compound	unit cell (measured)
NbAl3 (tetragonal)	c = 8.58 Å
Cu0.6Zn0.4Fe2O4 (Fd-3m, film, spinel, strained as-sputtered film, low Ar pressure, out-of-plane spacing, 298 K)	a = 8.5 Å